Experimental results

Fe (Fm-3m, γ (fcc), coherent metastable precipitates in Cu matrix, containing 2-3% Cu) by measurement -> Néel temperature 67 K
CrSCl0.33Br0.67 by measurement -> Néel temperature 117 K
CePt3Si by measurement -> Néel temperature 2.2 K
Tb2RhSi3 (AlB2-derived hexagonal) by measurement -> Néel temperature 11 K
EuSn3 (in 6.5 kOe field) by measurement -> Néel temperature 36.5 K
Mn0.79V0.23O (Fm-3m, NaCl type, defective oxygen sublattice) by measurement -> Néel temperature 175 K
Ce (P63/mmc, hexagonal) by measurement -> Néel temperature 13 K
PrB6 (Pm-3m, paramagnetic to incommensurate antiferromagnetic) by measurement -> Néel temperature 6.9 K